Values from experiment

compound, source, Seebeck coefficient [μV/K]
Nb (273 K), measured, -0.2
PrB6, measured, -0.6
Zr (300 K), measured, 8.9
"Cd3(As0.3P0.7)2 (1.3e+18 carriers per cm³, n-type, zero magnetic field, 300 K)", measured, -84.2